For CsBiGeS₄, E_g = 2.28 eV.

Er₂Ti₂S₂O₅ has a band gap of about 1.94 eV.